Measured properties

As measured, FeAsO4 (powder) is found to have a unit cell of a = 7.564 Å, b = 8.079 Å, c = 5.012 Å. As measured, H2O (P42/nmc, ice VI, data reduced to 1 atm, 110 K) is found to have a unit cell of a = 6.27 Å, c = 5.79 Å. Be5Pd (C15, disordered) was studied experimentally, and its unit cell equals a = 5.98 Å. As measured, (NH4)2MnCl4 (I4/mmm, powder, K2NiF4 type) is found to have a unit cell of a = 5.049 Å, c = 16.148 Å. Lu (hcp) was studied experimentally, and its unit cell equals a = 3.503 Å, c = 5.551 Å. As measured, DyMn2 (Fd-3m, MgCu2 type) is found to have a unit cell of a = 7.573 Å. TiCr (Im-3m, A2 (bcc)) was studied experimentally, and its unit cell equals a = 3.12 Å. As measured, Pb10(PO4)6Cl2 (P63/m, apatite) is found to have a unit cell of c = 7.334 Å. As measured, MgSO4 (orthorhombic) is found to have a unit cell of a = 5.182 Å, b = 7.893 Å, c = 6.506 Å. Ti4O7 (γ, triclinic cell, 298 K) was studied experimentally, and its unit cell equals c = 12.466 Å. LiBi (α) was studied experimentally, and its unit cell equals a = 3.37 Å, c = 4.26 Å. As measured, Ca3SiO4Cl2 is found to have a unit cell of a = 9.79 Å, b = 6.76 Å. As measured, K3Ga3Ge6.17Sn0.83Se20 (monoclinic) is found to have a unit cell of a = 7.084 Å, b = 39.404 Å, c = 7.021 Å. Na2Sr2Al2(PO4)F9 (bøggildite, monoclinic) was studied experimentally, and its unit cell equals c = 18.577 Å. Fe2O3 (α, Ni-doped, Ni/Fe ratio 0.10) was studied experimentally, and its unit cell equals a = 5.054 Å, c = 13.782 Å. Mn3Pt (cubic, paramagnetic state) was studied experimentally, and its unit cell equals a = 3.87 Å.